Measured properties

## Ti2AlN (polycrystal, 211 MAX phase, 10 N load, about 100 um grains)
Experimental results
Vickers hardness: 3.5 GPa

## MoB
Experimental results
Vickers hardness: 15.4 GPa

## ZrO2 (cubic, Y2O3-stabilised cubic crystals, approximate, plateau above 5 N load)
Experimental results
Vickers hardness: 16 GPa

## Al6Si2O13 (ceramic, mullite, 298 K)
Experimental results
Vickers hardness: 12 GPa

## HfN (ceramic, hot isostatically pressed)
Experimental results
Vickers hardness: 14.5 GPa

## Ag (1073 K)
Experimental results
Vickers hardness: 0.055 GPa

## Si3N4
Experimental results
Vickers hardness: 17.2 GPa

## Al6Si2O13 (ceramic, mullite, dense ceramic, 1273 K)
Experimental results
Vickers hardness: 10 GPa

## Zr (hcp, Meyer hardness, 1.08 HV, load about 2 N)
Experimental results
Vickers hardness: 1.156 GPa

## Pt0.826Rh0.174 (nominal Pt-10 wt% Rh)
Experimental results
Vickers hardness: 0.735 GPa

## Ti2AlC
Experimental results
Vickers hardness: 4.5 GPa

## Al3Zr
Experimental results
Vickers hardness: 7.4 GPa